Measured properties

As measured, ZnO (P63mc, wurtzite, clamped, along c) is found to have a static permittivity of 8.15.